Experimental results

NpRh2Sn (Pnma, polycrystal, Fe3C type) was studied experimentally, and its Curie-Weiss temperature equals -29 K.
CrSi was studied experimentally, and its Curie-Weiss temperature equals -1990 K.
YbNi2B2C (Curie-Weiss fit 150-300 K) was studied experimentally, and its Curie-Weiss temperature equals -101 K.
Li2Mn2(MoO4)3 (from main Mn2+ resonance line) was studied experimentally, and its Curie-Weiss temperature equals -69 K.
As measured, YbB6 is found to have a Curie-Weiss temperature of -2 K.
As measured, EuCl2 is found to have a Curie-Weiss temperature of -1 K.
As measured, CuS2 (4.2 to 100 K) is found to have a Curie-Weiss temperature of -25 K.
Dy0.6Er0.4Al2 was studied experimentally, and its Curie-Weiss temperature equals 43 K.
PbLaTiMnO6 (ceramic, perovskite, extrapolated from paramagnetic range) was studied experimentally, and its Curie-Weiss temperature equals 105 K.
Mn2P2O7 (195 to 770 K) was studied experimentally, and its Curie-Weiss temperature equals -23 K.
As measured, Mn1.2Mg0.6Al1.2O4 (Fd-3m, cubic spinel, from susceptibility at 80-340 K) is found to have a Curie-Weiss temperature of -273 K.
MnSO4 (fit to data above 0 C) was studied experimentally, and its Curie-Weiss temperature equals -19 K.
As measured, Gd2.675S4 (I-43d, 1.6e+20 carriers per cm³, Th3P4 type) is found to have a Curie-Weiss temperature of 16 K.
CsMnBr3 (P63/mmc, hexagonal) was studied experimentally, and its Curie-Weiss temperature equals -167 K.
UCo2 (Fd-3m, cubic Laves phase (MgCu2 type)) was studied experimentally, and its Curie-Weiss temperature equals -500 K.
As measured, NdS1.45 (1e+20 carriers per cm³) is found to have a Curie-Weiss temperature of 16 K.
Mn3Zn0.1Co0.9N (Pm-3m, polycrystal, antiperovskite) was studied experimentally, and its Curie-Weiss temperature equals -380 K.
As measured, ReOF4 is found to have a Curie-Weiss temperature of -34 K.
As measured, Cs2Cr(SO4)2(H2O)6 is found to have a Curie-Weiss temperature of -0 K.
As measured, MnP (Curie-Weiss fit 420-660 K) is found to have a Curie-Weiss temperature of 344 K.
As measured, ZnCr2O4 (Fd-3m, spinel) is found to have a Curie-Weiss temperature of -390 K.
TmCo2Ge2 (I4/mmm) was studied experimentally, and its Curie-Weiss temperature equals -0.8 K.
As measured, Fe0.01Cu0.99 (approximate, spin-glass alloy) is found to have a Curie-Weiss temperature of 0 K.
As measured, Dy (powder) is found to have a Curie-Weiss temperature of 150 K.